Values from experiment

When Si (unstrained, for Ge) is measured, the diffusion prefactor D0 is 2500 cm²/s.
When Au (Fm-3m, fcc, lattice self-diffusion, for Au) is measured, the diffusion prefactor D0 is 0.04 cm²/s.